composition & method & density [g/cm³] \\
\hline
RbCl & experiment & 2.86 \\
EuBa2HfO5.5 (Fm-3m) & experiment & 7.908 \\
Pr2(SO4)3(H2O)8 (monoclinic, 288 K) & experiment & 2.827 \\
Re (P63/mmc, hcp, 293 K) & experiment & 21.04 \\
MgSiO3 (garnet (majorite), 298 K) & experiment & 3.513 \\
VBe12 (specific gravity) & experiment & 2.35 \\
H2O (ice, air-free ice, approximate) & experiment & 0.92 \\
RhBi2 (P21/c, arsenopyrite, 298 K) & experiment & 11.79 \\